Values from experiment

- NaBa2Nb5O15 (orthorhombic tungsten bronze): melting point (lab-measured) 1450 °C
- CaCl2(H2O)6 (trigonal, loses water at 30 C): melting point (lab-measured) 30 °C
- TiSi2 (orthorhombic): melting point (lab-measured) 1520 °C
- As2Se3 (approximate, melting after crystallization of amorphous material): melting point (lab-measured) 360 °C
- CaBr2 (on heating): melting point (lab-measured) 738 °C
- BaYF5: melting point (lab-measured) 940 °C
- W5Si3 (approximate): melting point (lab-measured) 2400 °C
- H2SO4(H2O)2: melting point (lab-measured) -39 °C
- CaBr2(H2O)6 (incongruent): melting point (lab-measured) 34 °C
- B2O3 (crystalline): melting point (lab-measured) 450 °C
- MgF2: melting point (lab-measured) 1260 °C
- MnI2: melting point (lab-measured) 620 °C
- PtF6: melting point (lab-measured) 61 °C
- LaI2: melting point (lab-measured) 820 °C
- Al2O3 (alpha): melting point (lab-measured) 2050 °C
- Tl2SnTe3 (orthorhombic, incongruent): melting point (lab-measured) 370 °C
- PbS: melting point (lab-measured) 1110 °C
- Li2SnS3 (monoclinic, approximate): melting point (lab-measured) 750 °C
- Al2O3 (ceramic, 99.5% pure): melting point (lab-measured) 2040 °C
- Na (freezing point, IPTS-68): melting point (lab-measured) 98 °C
- CsMnBr3 (P63/mmc, CsNiCl3 type): melting point (lab-measured) 565 °C
- Pt0.798Ir0.202 (20% Ir, taken as weight percent): melting point (lab-measured) 1820 °C
- P (red V, triclinic): melting point (lab-measured) 590 °C
- Cu(NO3)2(H2O)3 (congruent, hydrate in water system): melting point (lab-measured) 114 °C